Values from experiment

W (for S, 2153 to 2453 K) was studied experimentally, and its activation energy of diffusion equals 292 kJ/mol.
As measured, Zr (Im-3m, polycrystal, β, for Co, 1193 to 1741 K) is found to have an activation energy of diffusion of 92 kJ/mol.
As measured, SiO2 (amorphous, representative literature value, for Si) is found to have an activation energy of diffusion of 580 kJ/mol.
As measured, Cr0.84Fe0.16 (for Fe, 1313 to 1673 K) is found to have an activation energy of diffusion of 343 kJ/mol.
As measured, Fe (γ, chemical diffusion, 0-0.59 at.% Mo, for Mo, 1423 to 1533 K) is found to have an activation energy of diffusion of 247 kJ/mol.
Fe2O3 (α, approximate value, for O) was studied experimentally, and its activation energy of diffusion equals 405 kJ/mol.
SiO2 (amorphous, vitreous silica, molecular diffusion, D = D'T exp(-Q/RT), for H2O) was studied experimentally, and its activation energy of diffusion equals 71 kJ/mol.
Zr (polycrystal, α, for Ag, 1037 to 1120 K) was studied experimentally, and its activation energy of diffusion equals 187.1 kJ/mol.
As measured, Au (for Pd, 973 to 1273 K) is found to have an activation energy of diffusion of 195 kJ/mol.
As measured, AgCl (for Mn, 349 to 593 K) is found to have an activation energy of diffusion of 56.1 kJ/mol.
Se (for Sn, 490 K) was studied experimentally, and its activation energy of diffusion equals 37.6 kJ/mol.
As measured, V (polycrystal, for U, 1373 to 1773 K) is found to have an activation energy of diffusion of 257.1 kJ/mol.